Laboratory data

composition	unit cell (measured)
GeO2 (P3121, trigonal, C8 type)	a = 4.97 Å, c = 5.68 Å
Tl0.4Mg0.4Fe1.6F6 (hexagonal tungsten bronze, orthorhombic deformation)	a = 7.4 Å, b = 12.8 Å, c = 7.56 Å
ZnCO3 (R-3c, calcite type (smithsonite), 299 K)	a = 4.65 Å, c = 15.03 Å
BaTi0.94Zr0.06O3 (Pm-3m, ceramic, cubic perovskite, nominal composition)	a = 4.02 Å